KAlSi3O8 (potassium feldspar, incongruent, to leucite and liquid) by measurement -> melting point 1150 °C
P2O3Cl4 by measurement -> melting point -16.5 °C